formula	heat of adsorption (experimental) [meV]
C (graphite, physisorption, for H2)	41.6